- Bi2In4S9 (Bi2In4S9 type, tetrahedral In, for In-S): bond length (measured) 2.48 Å
- K2ZrSi3O9 (P63/m, wadeite, for Zr-O): bond length (measured) 2.07 Å
- Ni(NO2)2(NH3)4 (shorter of two N-O bonds, for N-O): bond length (measured) 1.24 Å
- Pr2Hf3(MoO4)9 (average, second Mo-O polyhedron, for Mo-O): bond length (measured) 1.763 Å
- (PNCl2)4 (P42/n, metastable tetragonal, Cl2 site, for P-Cl): bond length (measured) 1.993 Å
- Na2Zn3(Re6Se8(CN)6)2(H2O)24 (mean distance, for Re-C): bond length (measured) 2.095 Å
- IrV (α, for V-V): bond length (measured) 2.55 Å
- BaLiBO3 (average over the Ba coordination shell, for Ba-O): bond length (measured) 2.833 Å
- LaRe2Si2 (Imma, for Si-Si): bond length (measured) 2.3 Å
- Pb0.45Ca0.55Fe0.5Nb0.3Ta0.2O3 (ceramic, perovskite, mean over mixed Fe/Nb/Ta B site, for B-O): bond length (measured) 1.9683 Å
- NH4IO3 (one of three inequivalent bonds, for I-O): bond length (measured) 1.77 Å
- CePO4 (P21/c, monazite, average, 8-coordinate Ce, for Ce-O): bond length (measured) 2.51 Å
- KCo(Au(CN)2)3 (P312, for Co-N): bond length (measured) 2.12 Å
- AgCd (CsCl type, for Ag-Cd): bond length (measured) 2.89 Å
- Cs (for Cs-Cs): bond length (measured) 5.24 Å
- Mg2SiO4 (β, mean over M3 octahedron, for Mg-O): bond length (measured) 2.1 Å
- SiO2 (quartz, average apparent distance, for Si-O, 298 K): bond length (measured) 1.607 Å
- HBO2 (II, monoclinic, mean in tetrahedral BO4 units, for B-O): bond length (measured) 1.472 Å
- Ca (hexagonal, to closest atom in basal plane, for Ca-Ca): bond length (measured) 3.98 Å
- C (P63/mmc, hexagonal graphite, for C-C, 293 K): bond length (measured) 1.421 Å
- AgBr (for Ag-Br): bond length (measured) 2.888 Å
- Na3(CrMo6O24H6)(H2O)8 (P-1, shortest bond at Mo(3) site, for Mo-O): bond length (measured) 1.694 Å
- NdFeO3 (Pnma, powder, orthorhombic perovskite, Pbnm setting, shortest Fe-O, to O(1), for Fe-O): bond length (measured) 2.004 Å
- CaC2 (I4/mmm, tetragonal CaC2 type, for Ca-C): bond length (measured) 2.59 Å